When Te (P3121, trigonal, for Te-Te) is measured, the bond length is 2.8 Å.
When BaHgO2 (P6322, for Hg-O) is measured, the bond length is 2 Å.
When Fe0.4Mo6S8Sn (R-3, Chevrel phase, shorter of two distances, for Mo-Mo) is measured, the bond length is 2.7 Å.
Researchers measured CuCl (F-43m, sphalerite (B3), for Cu-Cl) and found that its bond length is 2.3 Å.
When RhBi2 (P21/c, α, arsenopyrite type, anion-anion bond, for Bi-Bi, 298 K) is measured, the bond length is 3 Å.
When LiIO3 (three equal bonds, for I-O) is measured, the bond length is 1.8 Å.
When Rb2Mo6S6 (P63/m, powder, Tl2Mo6Se6 type, shortest of the cation-chalcogen distances, for Rb-S) is measured, the bond length is 3.4 Å.
Researchers measured SrGa2Si2O8 (C2/c, feldspar (celsian-like), mean, for Ga-O) and found that its bond length is 1.8 Å.
When Fe90Zr10 (amorphous, as-quenched, longer of two fitted subshells, for Zr-Zr, 298 K) is measured, the bond length is 3.3 Å.
When MgSiO3 (perovskite, mean of eight, for Mg-O) is measured, the bond length is 2.2 Å.
When BaCoO3 (P63/mmc, BaNiO3 type, for Co-O) is measured, the bond length is 1.9 Å.
Researchers measured (NH4)2WO2S2 (monoclinic, for W-S) and found that its bond length is 2.2 Å.
Researchers measured HfSiO4 (I41/amd, hafnon, mean of SiO4 tetrahedron, for Si-O) and found that its bond length is 1.6 Å.
Researchers measured In (I4/mmm, A6, for In-In) and found that its bond length is 3.2 Å.
When RhSb3 (Im-3, skutterudite, for Rh-Sb, 298 K) is measured, the bond length is 2.6 Å.
When Mg2Si2O6 (Pbca, orthoenstatite, mean of 6, M2 site, for Mg-O) is measured, the bond length is 2.2 Å.
When Na5Zr2F13 (average Zr-F, seven-coordinate Zr, for Zr-F) is measured, the bond length is 2.1 Å.
When K (Im-3m, bcc, for K-K) is measured, the bond length is 4.5 Å.
When KSbS2 (C2/c, for K-S) is measured, the bond length is 3.2 Å.
When Ge (tetrahedral structure, for Ge-Ge) is measured, the bond length is 2.4 Å.
Researchers measured Au (amorphous, film, possibly impurity stabilized, for Au-Au) and found that its bond length is 2.9 Å.
When Na3H5(SeO4)4 (O acting as H-bond acceptor, for Se-O) is measured, the bond length is 1.6 Å.
When Se (γ, hP3, for Se-Se, 298 K) is measured, the bond length is 2.4 Å.
When K3Cr(O2)4 (within peroxide group, refinement R = 8.5%, for O-O) is measured, the bond length is 1.5 Å.